Experimental results

CaTi2O4(OH)2 (at 589 nm, kassite, middle principal value) was studied experimentally, and its refractive index equals 2.13. Na4ClSi9Al3O24 (at 589 nm, marialite, along c) was studied experimentally, and its refractive index equals 1.534.